Values from experiment

Pd (Fm-3m, fcc, 300 K) was studied experimentally, and its elastic constant C11 equals 227 GPa. As measured, MgCO3 (magnesite, 298 K) is found to have an elastic constant C11 of 259 GPa. As measured, Si (cubic) is found to have an elastic constant C11 of 166.2 GPa. As measured, GaSb (cubic, 298 K) is found to have an elastic constant C11 of 88.39 GPa. As measured, Si0.65Ge0.35 (film, epitaxial films on Si(100), 298 K) is found to have an elastic constant C11 of 149.5 GPa. TlBr (cubic, 120 K) was studied experimentally, and its elastic constant C11 equals 42.27 GPa. Be (P63/mmc, hcp, 298 K) was studied experimentally, and its elastic constant C11 equals 295.4 GPa. As measured, CsBr (Pm-3m, CsCl type, 298 K) is found to have an elastic constant C11 of 30.7 GPa. As measured, Al (493.2 K) is found to have an elastic constant C11 of 99.69 GPa. ZnSe (12 K) was studied experimentally, and its elastic constant C11 equals 88.8 GPa.